Mg0.9924Sm0.0076 (polycrystal, solid solution, quenched from 510 C, undeformed) by measurement -> resistivity 16 μΩ cm
Co66Fe5Cr9Si5B15 (amorphous) by measurement -> resistivity 160 μΩ cm
Cu (conductivity, annealed, 293 K) by measurement -> resistivity 1.7 μΩ cm
Ru (cph, 273 K) by measurement -> resistivity 6.8 μΩ cm
MgZn5 (polycrystal, electrical conductivity, deformed sample, 193 K) by measurement -> resistivity 15 μΩ cm
Au by measurement -> resistivity 2.1 μΩ cm
Re (ideal, residual resistivity subtracted, 250 K) by measurement -> resistivity 15 μΩ cm
Pd0.953Ru0.047 (nominal composition, converted from wt%) by measurement -> resistivity 24 μΩ cm
Ta (bcc, 298 K) by measurement -> resistivity 12 μΩ cm
Ca (293 K) by measurement -> resistivity 3.8 μΩ cm
Ag (electrical conductivity, near room temperature, 298 K) by measurement -> resistivity 1.6 μΩ cm
Ag (approximate, 293 K) by measurement -> resistivity 1.6 μΩ cm